Reported measurements

Task: give the experimental result for SiC (ceramic, α, theoretical density).
Answer: density 3.2 g/cm³

Task: give the experimental result for CaCO3 (P63/mmc, vaterite, X-ray density).
Answer: density 2.6 g/cm³

Task: give the experimental result for AlTl(SO4)2(H2O)12 (alum, 293 K).
Answer: density 2.3 g/cm³

Task: give the experimental result for Al2O3 (trigonal).
Answer: density 3.9 g/cm³

Task: give the experimental result for Fe (Im-3m, δ (bcc), 1663 K).
Answer: density 7.4 g/cm³

Q: What density has been measured for Co (given as specific gravity, 293 K)?
A: 8.9 g/cm³.

Task: give the experimental result for Be3N2 (α).
Answer: density 2.7 g/cm³

Q: What density has been measured for Pb4Cu(SO4)2(OH)6 (chenite, from unit cell)?
A: 6 g/cm³.

Q: What density has been measured for H2PtCl6(H2O)6 (specific gravity)?
A: 2.4 g/cm³.

Task: give the experimental result for PrFeO3 (perovskite, from unit-cell volume).
Answer: density 6.8 g/cm³

Task: give the experimental result for NaAlSi3O8 (albite, natural mineral).
Answer: density 2.6 g/cm³

Task: give the experimental result for FeBiO3 (perovskite, from unit-cell volume).
Answer: density 8.3 g/cm³

Q: What density has been measured for CrSi2 (298 K)?
A: 5 g/cm³.

Q: What density has been measured for Zn2Fe3(AsO4)3(OH)4(H2O)10 (Cm, mapimite)?
A: 3 g/cm³.

Q: What density has been measured for Ni (99% purity)?
A: 8.9 g/cm³.

Q: What density has been measured for TaC0.91 (Fm-3m, NaCl type)?
A: 14 g/cm³.